Reported measurements

Task: give the experimental result for (NH4)2GeF6.
Answer: unit cell a = 5.86 Å, c = 4.79 Å

Q: What unit cell has been measured for CdY2S4 (Fd-3m, spinel)?
A: a = 11.19 Å.

Task: give the experimental result for NdCo4B4 (298 K).
Answer: unit cell a = 7.06 Å

Q: What unit cell has been measured for La2Zr2O7 (Fd-3m, pyrochlore)?
A: a = 10.786 Å.

Task: give the experimental result for Cu5FeS4 (low bornite).
Answer: unit cell a = 10.94 Å, c = 21.88 Å

Task: give the experimental result for TbCo3B2 (P6/mmm, 220 K).
Answer: unit cell a = 5.052 Å

Q: What unit cell has been measured for MoC0.5 (α-Mo2C, orthorhombic, carbon ordered)?
A: a = 4.736 Å, b = 6.024 Å, c = 5.217 Å.

Task: give the experimental result for Zr3Al2 (tetragonal).
Answer: unit cell a = 7.633 Å, c = 6.996 Å

Task: give the experimental result for Pr10N6Te5Cl2.
Answer: unit cell a = 11.91 Å, b = 13.504 Å, c = 14.878 Å

Q: What unit cell has been measured for MoO3(H2O)2 (sidwillite)?
A: a = 10.618 Å, b = 13.825 Å, c = 10.482 Å.

Task: give the experimental result for Mg2(CO3)Cl(OH)(H2O)2.5 (chlorartinite).
Answer: unit cell a = 23.163 Å, c = 7.221 Å

Task: give the experimental result for Cu3(OH)2(CO3)2 (azurite, monoclinic).
Answer: unit cell a = 5.008 Å, b = 5.844 Å, c = 10.336 Å

Q: What unit cell has been measured for Na2Mo6Se6 (P63/m)?
A: c = 4.49 Å.

Task: give the experimental result for RbF (Fm-3m, rock-salt, 298 K).
Answer: unit cell a = 5.64 Å

Q: What unit cell has been measured for Nb0.527N0.473 (P-6m2, γ)?
A: a = 2.958 Å, c = 2.779 Å.

Q: What unit cell has been measured for NdIrGe2 (YIrGe2 type)?
A: a = 4.354 Å, b = 16.13 Å, c = 8.891 Å.